Measured properties

Ca2Si4O10(H2O)4 (gyrolite) | experimental | density 2.5 g/cm³
Pb3O2(SO4) (P21/m, α, measured density) | experimental | density 7.7 g/cm³
GeO2 (α-quartz type, 298 K) | experimental | density 4.228 g/cm³
NiO (cubic) | experimental | density 6.72 g/cm³
Al2O3 (polycrystal, commercial Nextel 610 fibre) | experimental | density 3.9 g/cm³
UO2 (cubic, 298 K) | experimental | density 10.97 g/cm³
U10Co51Si33 (P63/m, X-ray density) | experimental | density 8.68 g/cm³
Eu1.1Bi2S4 (P63/m, hexagonal) | experimental | density 6.39 g/cm³
LiH (natural Li, 293 K) | experimental | density 0.7773 g/cm³
La (hcp, 293 K) | experimental | density 6.19 g/cm³
UN (Fm-3m, NaCl type, theoretical (fully dense)) | experimental | density 14.32 g/cm³
KCNO (I4/mcm) | experimental | density 2.048 g/cm³
LaS2 (cubic, theoretical density) | experimental | density 4.9 g/cm³
Tl (at STP) | experimental | density 11.86 g/cm³
Na2SO3(H2O)7 | experimental | density 1.56 g/cm³
CuGeO3 | experimental | density 5.11 g/cm³
W2C (hcp) | experimental | density 17.2 g/cm³
CdS (300 K) | experimental | density 4.84 g/cm³
Ba3Zn1.6Mn0.4Fe24O41 (P63/mmc, ceramic, Z-type hexaferrite, 298 K) | experimental | density 5.36 g/cm³
NaCa3(CO3)2F3(H2O) (P32, sheldrickite) | experimental | density 2.86 g/cm³
Al2O3 (R-3c, ceramic, α, sintered, 99.9% pure, 298 K) | experimental | density 3.97 g/cm³
Tl2Sb6As4S16 (Pna21, pierrotite, X-ray density) | experimental | density 4.75 g/cm³
Ga2O3 (α, 293 K) | experimental | density 6.48 g/cm³
MnAl2O4 (Fd-3m, spinel, calculated from X-ray cell) | experimental | density 4.077 g/cm³
Li0.11MgZn1.89 (P63/mmc, 14-layer Laves phase) | experimental | density 4.83 g/cm³
Cr2(SO4)3(H2O)18 (cubic, 298 K) | experimental | density 1.7 g/cm³
Bi0.83Sb1.17Ta0.01O4 (C2/c, kyawthuite, natural crystal, empirical composition) | experimental | density 8.256 g/cm³
SiO2 (amorphous, film, deposited from SiCl2H2 + N2O at 900 C, contains Cl) | experimental | density 2.2 g/cm³
K2Cr2O7 (P-1, triclinic, from unit cell) | experimental | density 2.682 g/cm³
Cs2SeO4 (orthorhombic, 293 K) | experimental | density 4.4528 g/cm³
Be13Sb (Fm-3c, NaZn13 type, directly measured density) | experimental | density 3 g/cm³
Pb3Bi2S6 (xilingolite, calculated from measured cell) | experimental | density 7.07 g/cm³